Reported measurements

## InP (F-43m, zincblende, 300 K)
Measured results
longitudinal speed of sound: 5.13 km/s

## KMgCl3(H2O)6 (polycrystal, carnallite, pore-free evaporite rock, mean value)
Measured results
longitudinal speed of sound: 3.66 km/s

## Si (along [110], 293 K)
Measured results
longitudinal speed of sound: 9.13 km/s

## NaCl (isotropic average from single-crystal constants, 600 K)
Measured results
longitudinal speed of sound: 4.27 km/s

## Mg0.85Fe0.15SiO3 (orthopyroxene, along [001])
Measured results
longitudinal speed of sound: 7.853 km/s

## NaCl (halite, isotropic average from elastic moduli, 298 K)
Measured results
longitudinal speed of sound: 4.51 km/s

## CaSO4(H2O)2 (polycrystal, gypsum, 293 K)
Measured results
longitudinal speed of sound: 4.79 km/s

## AlAs (F-43m, zincblende, along [111])
Measured results
longitudinal speed of sound: 6.43 km/s

## SrMoO4 (Hill average from single-crystal elastic constants, 298 K)
Measured results
longitudinal speed of sound: 5.106 km/s

## GdAlO3 (polycrystal, perovskite structure)
Measured results
longitudinal speed of sound: 6.75 km/s

## Mn3Al2Si3O12 (garnet, Hill average of single-crystal constants, 298 K)
Measured results
longitudinal speed of sound: 8.414 km/s

## KCl (sylvite, isotropic polycrystal average)
Measured results
longitudinal speed of sound: 3.88 km/s